Measured properties

LiNbO3 (microwave, from squared microwave index, along c) by measurement -> static permittivity 28
Bi12GeO20 (unclamped) by measurement -> static permittivity 39
Mg4Al2Ti9O25 (ceramic, microwave frequency) by measurement -> static permittivity 24.7
BaTiO3 (at 1 kHz, depends on field strength) by measurement -> static permittivity 1200
BaTiO3 (single-domain, perpendicular to polar direction, along a, 293 K) by measurement -> static permittivity 4770
Pb0.7Ca0.3Fe0.35Nb0.35Ti0.3O3 (ceramic, at 1.42 GHz) by measurement -> static permittivity 566
S (orthorhombic, at about 100 MHz, along a) by measurement -> static permittivity 3.62
BaTiO3 (film, evaporated thin film, at 1 kHz, approximate) by measurement -> static permittivity 200
CsBr (Pm-3m, CsCl structure, 300 K) by measurement -> static permittivity 6.68
Ba4Sm6.33Li3Ti18O54 (ceramic, at 4.4 GHz) by measurement -> static permittivity 91.3
GaP by measurement -> static permittivity 11.15
(BaTiO3)0.7(La(Mg0.5Ti0.5)O3)0.3 (ceramic, at 4.55 GHz) by measurement -> static permittivity 105.8